Values from experiment

In the laboratory, NiS2 (Pa-3, powder, pyrite type, stoichiometric synthetic sample) shows a unit cell of a = 5.68 Å.